KI (Fm-3m, rock-salt, square of optical refractive index) by measurement -> electronic permittivity 2.69
SiO2 by measurement -> electronic permittivity 2.25
RbCl (298 K) by measurement -> electronic permittivity 2.18
GaSb (F-43m, zinc blende, 300 K) by measurement -> electronic permittivity 14.44